When BP (cubic, 298 K) is measured, the static permittivity is 11.
When AgBr (at 55 GHz) is measured, the static permittivity is 11.5.
Researchers measured Ba0.7Sr0.3TiO3 (film, 140 nm thick film, Pt electrodes) and found that its static permittivity is 420.
Researchers measured HfO2 (film, monoclinic, no anneal) and found that its static permittivity is 19.